Reported measurements

Measurements on WOBr4 yield a heat of fusion of 61 kJ/mol. Measurements on Ni yield a heat of fusion of 17.16 kJ/mol. By experiment, one obtains for K a heat of fusion of 2.38 kJ/mol. By experiment, one obtains for Cd(NO3)2(H2O)4 a heat of fusion of 32.6 kJ/mol. By experiment, one obtains for Zn a heat of fusion of 7.28 kJ/mol. Measurements on BiI3 yield a heat of fusion of 39.2 kJ/mol. Measurements on ZnS (given as heat of crystallization) yield a heat of fusion of 44 kJ/mol. By experiment, one obtains for Cu (fcc) a heat of fusion of 13.021 kJ/mol. Measurements on Mg yield a heat of fusion of 9 kJ/mol. By experiment, one obtains for TlI a heat of fusion of 14.6 kJ/mol. Measurements on Zr yield a heat of fusion of 20.06 kJ/mol. By experiment, one obtains for BF3 a heat of fusion of 4.602 kJ/mol.